Measured properties

In the laboratory, Si3N4 (ceramic, typical dielectric strength, depends on sample thickness and flaws) shows a breakdown field of 0.2 MV/cm.

In the laboratory, Si3N4 (amorphous, film, approximate, LPCVD-deposited) shows a breakdown field of 10 MV/cm.

According to lab measurements, Ta2O5 (amorphous, film) has a breakdown field of 2 MV/cm.

According to lab measurements, AlN (ceramic, substrate ceramic) has a breakdown field of 0.14 MV/cm.